As measured, Ni (film, electrodeposited, chloride bath, as deposited) is found to have a density of 8.91 g/cm³.
As measured, CaMg(UO2)(CO3)3(H2O)12 (P21/m, swartzite, calculated from unit cell) is found to have a density of 2.32 g/cm³.
As measured, Fe16N2 (I4/mmm, α'') is found to have a density of 7.41 g/cm³.
As measured, Lu is found to have a density of 9.81 g/cm³.
As measured, Cu (cast or rolled, average specific gravity) is found to have a density of 8.9 g/cm³.
GeO2 (amorphous) was studied experimentally, and its density equals 3.604 g/cm³.
As measured, Ca3Cr2(SiO4)3 (Ia-3d, uvarovite, specific gravity, natural mineral) is found to have a density of 3.77 g/cm³.
As measured, Zn(ClO4)2(H2O)6 (P6/mmm) is found to have a density of 2.26 g/cm³.